Laboratory data

[measured] ZrC (mean, 298 to 1273 K): linear thermal expansion coefficient = 6.9 10⁻⁶/K
[measured] BeO (along c, 1298 K): linear thermal expansion coefficient = 9.8 10⁻⁶/K